Pr2Ba4Cu7O14.5 (powder, ordering of planar Cu sites) by measurement -> Néel temperature 285 K
Tb0.3Y0.7Ag (cubic, approximate; finite correlation range) by measurement -> Néel temperature 36 K
Pt3Fe (polycrystal, atomically ordered) by measurement -> Néel temperature 170 K
Cr (bulk) by measurement -> Néel temperature 312 K
Tb (antiferromagnetic to paramagnetic transition) by measurement -> Néel temperature 229 K
Fe1.5Rh0.5O3 by measurement -> Néel temperature 715 K
Pr1.91Ce0.09CuO4 (I4/mmm, T') by measurement -> Néel temperature 160 K
Tb (paramagnet to spiral) by measurement -> Néel temperature 230 K
TbMn2Si2 (Mn sublattice; ferromagnetic at low temperature) by measurement -> Néel temperature 550 K
EuCr0.6Fe0.4O3 by measurement -> Néel temperature 185 K
Na2Fe5Si8O22(OH)2 (crocidolite (riebeckite), amphibole, natural mineral) by measurement -> Néel temperature 30 K
NaMnF3 (orthorhombic perovskite, canted antiferromagnet) by measurement -> Néel temperature 67 K
Cs3CoCl5 by measurement -> Néel temperature 0.52 K
FeF3 by measurement -> Néel temperature 365 K
NdB4 (P4/mbm, UB4 type, grown from Al flux) by measurement -> Néel temperature 6.8 K
YBa2Cu3O6.15 by measurement -> Néel temperature 410 K
Y0.97Er0.03 (sinusoidally modulated order along c) by measurement -> Néel temperature 3.2 K
ErNi1.96Fe0.04B2C0.99 by measurement -> Néel temperature 5.9 K
UO2 (cubic) by measurement -> Néel temperature 31 K
U2N2S (P-3m1) by measurement -> Néel temperature 233 K
CePd2Si2 (approximate value) by measurement -> Néel temperature 10 K
CsMnF3 (hexagonal) by measurement -> Néel temperature 51 K
Er (P63/mmc, hcp, upper of two transitions) by measurement -> Néel temperature 80 K
HoBa2Cu3O7 (rare-earth sublattice, 2-d order or 3-d correlations only, for Ho) by measurement -> Néel temperature 0.15 K
Tm (listed as magnetic ordering temperature) by measurement -> Néel temperature 56 K
PrBa2Cu2NbO8 (Cu sublattice, for Cu) by measurement -> Néel temperature 340 K
TbNiSn (Pnma) by measurement -> Néel temperature 18 K
TmMn6Ge6 by measurement -> Néel temperature 482 K
LaTiO3 (Pnma, orthorhombic, G-type spin order) by measurement -> Néel temperature 146 K
MnS (Fm-3m, α, approximate) by measurement -> Néel temperature 160 K
PuS2 by measurement -> Néel temperature 15 K
Sr3Fe2O7 (I4/mmm, approximate; incommensurate order) by measurement -> Néel temperature 115 K